Zr₂Ir is a metallic conductor, and has no band gap. Zr₅Ge₃ has no band gap: it is a metal. What is the band gap of zirconium pentatelluride? It is 0.07 eV. The band gap of NiZr is 0 eV, as it is metallic.